Reported measurements

[measured] SnTe: unit cell = a = 6.298 Å
[measured] CdPbF6 (R-3c, VF3 type, 298 K): unit cell = a = 5.36 Å, c = 15.09 Å
[measured] CaF2: unit cell = a = 5.46 Å
[measured] (NH4)2FeF5 (α, 298 K): unit cell = b = 13.441 Å
[measured] NaClO3 (P213, 298.2 K): unit cell = a = 6.576 Å
[measured] Sr1.95Eu0.05Si5N8 (powder): unit cell = a = 5.709 Å, b = 6.812 Å, c = 9.337 Å
[measured] NbP (I4122, β-NbP): unit cell = a = 3.325 Å
[measured] Ti3Pt (cubic): unit cell = a = 5.03 Å
[measured] Mn3GaN0.66 (perovskite, 293 K): unit cell = a = 3.883 Å
[measured] MoO3 (orthorhombic): unit cell = a = 3.962 Å, b = 13.858 Å, c = 3.697 Å
[measured] LiH (Fm-3m, rock-salt): unit cell = a = 4.093 Å
[measured] Sr2CoTaO6 (double perovskite): unit cell = a = 7.928 Å
[measured] CuSe (klockmannite (deformed covellite type), 298 K): unit cell = a = 14.206 Å, c = 17.25 Å
[measured] Hg3TeCl4 (orthorhombic, alternative cell setting): unit cell = b = 11.91 Å, c = 12.47 Å
[measured] TiS2 (P-3m1, CdI2 type): unit cell = a = 3.4 Å, c = 5.69 Å
[measured] ThOS (P4/nmm, PbFCl type): unit cell = c = 6.733 Å